SrFe12O19 (powder, hexagonal ferrite, against 57Fe in Rh; trigonal bipyramidal 2b site, for Fe, 298 K) | experimental | isomer shift 0.17 mm/s
FeCO3 (R-3c, siderite, relative to iron metal, for Fe, 298 K) | experimental | isomer shift 1.239 mm/s
FeOOH (β (akaganéite), centre shift vs Fe, octahedral Fe3+, 39% component, for Fe, 298 K) | experimental | isomer shift 0.39 mm/s
NpFe2 (Fd-3m, cubic Laves phase, relative to NpO2, for Np, 4.2 K) | experimental | isomer shift -18 mm/s
Fe3O4 (spinel, averaged Fe2+ and Fe3+ on B sites, relative to hydrated sodium nitroprusside, for Fe, 300 K) | experimental | isomer shift 1.05 mm/s
Fe0.55Mn0.365Al0.075C0.01 (polycrystal, fcc austenite, relative to alpha-Fe, mean of hyperfine field distribution, for Fe, 298 K) | experimental | isomer shift -0.15 mm/s
Ca3Fe1.8Al0.1Sn0.1Si3O12 (garnet, against SnO2; octahedral Sn4+, for Sn, 298 K) | experimental | isomer shift -0.14 mm/s
FeZnF5(H2O)7 (relative to Fe metal, for Fe, 195 K) | experimental | isomer shift 0.48 mm/s
H4Fe(CN)6(H2SO4)5 (relative to metallic iron, for Fe, 80 K) | experimental | isomer shift -0.127 mm/s
CaFe3Si2O8(OH) (ilvaite, Fe3+ at A site, relative to alpha-Fe, for Fe, 295 K) | experimental | isomer shift 0.57 mm/s
YFeO3 (powder, perovskite, relative to alpha-Fe at room temperature; in milled and annealed mixture, for Fe, 298 K) | experimental | isomer shift 0.34 mm/s
EuMo6S8 (relative to EuF3, for Eu, 4.2 K) | experimental | isomer shift -12.8 mm/s
YCo2Fe2B (2c site, relative to alpha-Fe, for Fe, 78 K) | experimental | isomer shift -0.013 mm/s
KICl4 (127I, relative to I-, for I) | experimental | isomer shift -1.55 mm/s
FeOOH (lepidocrocite, against alpha-Fe, for Fe, 295 K) | experimental | isomer shift 0.37 mm/s
CaLaBaCu2.91Fe0.09O7 (P4/mmm, relative to metallic Fe at RT; doublet F/C, Fe at Cu(2) site, for Fe, 298 K) | experimental | isomer shift 0.12 mm/s
Fe2O3 (hematite, relative to alpha-Fe, natural mineral, for Fe, 298 K) | experimental | isomer shift 0.32 mm/s
Fe (dilute Au impurity in host (197Pt-doped), relative to Au metal, for Au, 4.2 K) | experimental | isomer shift 5.1 mm/s
Ba0.4La0.6CoO3 (relative to Fe; low-spin Fe(III) line, 57Co-doped sample as source, for Fe, 300 K) | experimental | isomer shift 0.23 mm/s
SbCl3 (relative to Ca121mSnO3 at 4.2 K, for Sb, 78 K) | experimental | isomer shift -14.16 mm/s
Fe3S4 (thiospinel, centre shift vs Fe, tetrahedral Fe3+, for Fe, 298 K) | experimental | isomer shift 0.26 mm/s
In (dilute 119Sn impurity in host metal, relative to alpha-Sn, for Sn, 298 K) | experimental | isomer shift 0.96 mm/s
K2TeBr6 (against 125I/Cu, for Te, 80 K) | experimental | isomer shift 1.72 mm/s
Na6Sn2S7 (relative to BaSnO3 source at room temperature, for Sn, 77 K) | experimental | isomer shift 1.34 mm/s
NpCu4Al8 (tetragonal, relative to NpAl2, for Np) | experimental | isomer shift 14.3 mm/s
FeIn2S4 (against metallic Fe; octahedral Fe2+, for Fe, 298 K) | experimental | isomer shift 0.88 mm/s
Al64Cu23Fe13 (polycrystal, icosahedral quasicrystal, relative to alpha-Fe at room temperature; mean of distribution; annealed at 700 C, for Fe, 298 K) | experimental | isomer shift 0.23 mm/s
Fe0.804Mn0.196 (polycrystal, γ, relative to α-Fe at 298 K, for Fe, 298 K) | experimental | isomer shift -0.09 mm/s
CaZrNbFeO7 (polycrystal, zirconolite, relative to metallic iron at 298 K, octahedral Fe site, for Fe, 298 K) | experimental | isomer shift 0.35 mm/s
NaI (129I 27.8 keV, against CuI, for I) | experimental | isomer shift -0.076 mm/s
Li0.5Mg0.08Cr1.25Fe1.197O4 (ceramic, spinel, against alpha-Fe, tetrahedral A site, for Fe, 77 K) | experimental | isomer shift 0.41 mm/s
(NH4)2WS4 (against W metal at 10 K, 100.1 keV transition, for W, 10 K) | experimental | isomer shift 0.011 mm/s